Experimental results

compound & method & work function [eV] \\
\hline
Pd (polycrystal) & experiment & 4.97 \\
Ti & experiment & 4.05 \\
Sc2O3 (thermionic) & experiment & 4.04 \\
NbSi2 & experiment & 4.2 \\
W (thermionic emitter) & experiment & 4.5 \\
Ca (average over several experimental determinations) & experiment & 2.8 \\
InAs ((100) face, MBE-grown surface) & experiment & 4.75 \\
Ir ((100) face, unreconstructed (1x1) surface) & experiment & 6.15 \\
Mn & experiment & 3.9 \\
Ta (effective work function) & experiment & 4.19 \\
CaB6 (cubic, effective thermionic (Richardson) work function) & experiment & 2.86 \\
C (graphite, highly oriented pyrolytic graphite, reference standard for Kelvin probe) & experiment & 4.8 \\
Os (P63/mmc, hcp) & experiment & 5.93 \\
Ir ((210) face) & experiment & 5 \\
W (Im-3m, (100) face, bcc) & experiment & 4.52 \\
NiSi & experiment & 4.84 \\
Cs (approximate value) & experiment & 1.9 \\
Hf (β) & experiment & 3.53 \\
BaO (effective work function at T, 1050 K) & experiment & 1.66 \\
Th & experiment & 3.45 \\
GaAs (sphalerite) & experiment & 4.6 \\
PrB6 & experiment & 3.46 \\
Cu (fcc) & experiment & 4.51 \\
Ba3Ho4O9 (thermionic, 1300 K) & experiment & 2.33 \\
Cu ((111) face) & experiment & 4.98 \\
TbB6 (effective work function, 1300 K) & experiment & 3.26 \\
In & experiment & 4.08 \\
Yb (approximate) & experiment & 2.59 \\
C & experiment & 4.53 \\
Cu (approximate value) & experiment & 4.5 \\
SnO2 & experiment & 4.9 \\
ZnO (P63mc, wurtzite) & experiment & 5.3 \\